Calcium pyroniobate exhibits a band gap of 4.3 eV.

Neodymium tin oxide (Nd2Sn2O7) is a wide-gap material whose band gap is approximately 3.5 eV.